Reported measurements

Ti0.9U0.1 (γ, interdiffusion, for Ti, 1223 to 1348 K) was studied experimentally, and its activation energy of diffusion equals 33.8 kcal/mol. As measured, Ti (polycrystal, β, high-activation-energy term of two-exponential fit, for Mo, 1173 to 1923 K) is found to have an activation energy of diffusion of 65 kcal/mol. As measured, Fe0.9Co0.1 (polycrystal, for Co, 1233 to 1493 K) is found to have an activation energy of diffusion of 73.8 kcal/mol. Fe0.5Pd0.5 (chemical interdiffusion, for Fe, 1373 to 1523 K) was studied experimentally, and its activation energy of diffusion equals 55.5 kcal/mol. Tl (polycrystal, beta, for Au, 503 to 583 K) was studied experimentally, and its activation energy of diffusion equals 6 kcal/mol. As measured, Ni0.9706Mo0.0294 (polycrystal, for C, 873 to 1173 K) is found to have an activation energy of diffusion of 38 kcal/mol. As measured, Fe (Im-3m, alpha, chemical diffusion, 1.9-3.6 at% Mo, for Mo, 1203 to 1533 K) is found to have an activation energy of diffusion of 57.7 kcal/mol. Mg (polycrystal, for Mg, 743 to 903 K) was studied experimentally, and its activation energy of diffusion equals 32 kcal/mol.